Some typical values of the band gap are 3.0 eV for BaCuSeF and 0.22 eV for Cu2CeSe3.